Al2La has no band gap: it is a metal.

Another example is barium aluminum sulfide, with a band gap of 4.1 eV.